Reported measurements

## Na0.62WO3 (cubic, Hill average from measured single-crystal constants, elastic, 508 K)
Experimental results
Debye temperature: 592 K

## Sb (from liquid-helium-range heat capacity, calorimetric)
Experimental results
Debye temperature: 211 K

## RbCaF3 (Pm-3m, perovskite (cubic), from room-temperature elastic constants, Hill average, elastic, 298 K)
Experimental results
Debye temperature: 359 K

## YS (Fm-3m, NaCl structure, elastic)
Experimental results
Debye temperature: 387 K

## Ge (low-temperature limit, from T^3 law, calorimetric)
Experimental results
Debye temperature: 370 K

## Be (room temperature fit, calorimetric, 298 K)
Experimental results
Debye temperature: 1000 K

## Os
Experimental results
Debye temperature: 500 K

## Ti0.8Al0.2 (α2, calorimetric)
Experimental results
Debye temperature: 485 K

## Hg5In2Te8 (F-43m, elastic, 77 K)
Experimental results
Debye temperature: 142 K

## KI (low-temperature limit, calorimetric, 0 K)
Experimental results
Debye temperature: 132 K

## LiH (average over temperature range, calorimetric, 0 to 298 K)
Experimental results
Debye temperature: 936 K

## Al (Fm-3m, fcc)
Experimental results
Debye temperature: 395 K